SiC (4H, approximate) by measurement -> breakdown field 3 MV/cm
Si3N4 (amorphous, film) by measurement -> breakdown field 5.7 MV/cm